Reported measurements

| compound | saturation magnetisation [T], experimental |
|---|---|
| Ni (99% pure) | 0.61 |
| BiFeO3 (film, weak ferromagnetism of thin film, fields up to 10 kOe, 298 K) | 0.032 |
| Fe | 2.2 |
| Sr0.7La0.3Fe11.7Co0.3O19 (P63/mmc, M-type hexaferrite) | 0.47 |
| BaZnFe17O27 (P63/mmc, W-type, 293 K) | 0.48 |
| Y3Fe5O12 (garnet, 77 K) | 0.23 |
| Y2SmFe5O12 (Ia-3d, garnet) | 0.17 |
| Ni50Fe50 (nominal composition, typical value) | 1.6 |
| Lu3Fe5O12 (Ia-3d, garnet, 298 K) | 0.18 |
| Ba2Zn2Fe12O22 (Y-type hexagonal ferrite, 293 K) | 0.28 |
| Ni0.795Fe0.180Mo0.025 | 0.87 |
| Y1.6Ca1.4Fe3.9V0.7In0.4O12 (ceramic, garnet) | 0.09 |
| Fe (Im-3m, α, bcc, 293 K) | 2.2 |
| MnBi (pyrrhotite type, 298 K) | 0.78 |
| Fe3O4 (Fd-3m, film, inverse spinel, typical, evaporated or sputtered recording film) | 0.5 |
| Fe3B (spontaneous magnetisation, approximate) | 1.6 |
| Fe79B16Si5 (amorphous, saturation induction Bs, 298 K) | 1.6 |
| (SrO)0.9(CaO)0.1(Fe2O3)4.75 (ceramic, sintered in air at 1250 C) | 0.42 |
| Y1.2Ca0.75Sm0.3Tm0.75Fe4.25Ge0.75O12 (film, garnet, 1.62 um LPE film on Gd3Ga5O12, nominal rare-earth content from melt) | 0.052 |
| Y3Fe4.2Al0.8O12 (polycrystal, garnet, 298 K) | 0.07 |
| Fe81Co9Zr10 (amorphous) | 1.2 |
| Ba3Co2Fe24O41 (polycrystal, Z-type hexaferrite) | 0.3 |
| BaCoFe17O27 (W-type hexaferrite, 300 K) | 0.45 |
| Mn54Al46 (P4/mmm, powder, τ, L1_0, 298 K) | 0.82 |